Laboratory data

As measured, SmOF (R-3m, rhombohedral) is found to have a unit cell of a = 3.907 Å, c = 19.451 Å. As measured, Ce5Sn3Cu (P63/mcm, Hf5Sn3Cu type) is found to have a unit cell of a = 9.474 Å, c = 6.699 Å. As measured, UO4(H2O)2 (metastudtite) is found to have a unit cell of a = 6.51 Å, b = 8.78 Å, c = 4.21 Å. As measured, ScGe2 (ZrSi2 type) is found to have a unit cell of a = 3.888 Å, b = 14.873 Å, c = 3.793 Å. Tl2SiS3 (triclinic) was studied experimentally, and its unit cell equals b = 6.645 Å. K2Al3Li2AlSi7O20(OH)4 (lepidolite, 2M2 mica) was studied experimentally, and its unit cell equals c = 20 Å. As measured, CdSb (Be CdSb type) is found to have a unit cell of a = 6.47 Å, b = 8.25 Å, c = 8.53 Å. CoFe2O4 (Fd-3m, spinel) was studied experimentally, and its unit cell equals a = 8.37 Å. As measured, Sr0.5Ba0.5Nb2O6 (standard reference value) is found to have a unit cell of c = 3.952 Å. Zr0.9Y0.2O2.1 (ceramic, cubic, nominal composition) was studied experimentally, and its unit cell equals a = 5.141 Å. HoCrO3 (orthorhombic) was studied experimentally, and its unit cell equals b = 5.519 Å. BaFe12O19 (P63/mmc, ceramic, M-type hexagonal) was studied experimentally, and its unit cell equals a = 5.857 Å, c = 22.981 Å. As measured, NbC0.5 (orthorhombic) is found to have a unit cell of a = 3.095 Å, b = 10.904 Å, c = 4.967 Å. Sc (hcp, 298 K) was studied experimentally, and its unit cell equals a = 3.308 Å, c = 5.267 Å. As measured, LiGaS2 is found to have a unit cell of a = 6.513 Å. Be2BO3(OH)(H2O) (P63, berborite-2H) was studied experimentally, and its unit cell equals a = 4.433 Å, c = 10.638 Å.